compound	unit cell (measured)
TiIr3 (Pm-3m, AuCu3 type)	a = 3.85 Å
Li (Im-3m, bcc)	a = 3.47 Å
V8C7 (ordered cubic, basic B1 subcell of ordered phase, at transition, 1413 K)	a = 4.202 Å
CeCo3H6.1 (R-3m, PuNi3 type)	a = 5.03 Å, c = 32.98 Å
Pb2TeO5 (ottoite)	a = 7.535 Å, b = 5.714 Å, c = 10.898 Å
Ca0.298Sr0.702C2O4(H2O)2 (I4/m, powder, weddellite)	a = 12.707 Å, c = 7.498 Å
Mn3P6O18(H2O)6 (R-3)	a = 14.836 Å, c = 15.781 Å
KAl7(NO3)4Cl2(OH)16(H2O)8 (sveite)	a = 10.89 Å, b = 13.04 Å, c = 30.71 Å
C (graphite, 300 K)	a = 2.46 Å, c = 6.7 Å
ThPd4 (Pm-3m, powder, L1_2 (Cu3Au type), 80 at.% Pd, annealed at 1000 C, Pd on some Th sites)	a = 4.11 Å
Na4K2(SO4)Ca2Cl2Si6Al6O24 (P63, microsommite)	a = 22.142 Å, c = 5.345 Å
Bi0.5Sb1.5Te3 (R-3m, powder, rhombohedral, ball-milled at 300 rpm)	a = 4.29 Å, c = 30.466 Å
RbI	a = 7.325 Å
GeTe (Fm-3m, NaCl type, Te-rich side, 663 K)	a = 5.992 Å
Gd (Im-3m, β (bcc), above 1235 °C)	a = 4.06 Å
CoTe2 (marcasite type)	a = 5.301 Å, b = 6.298 Å, c = 3.882 Å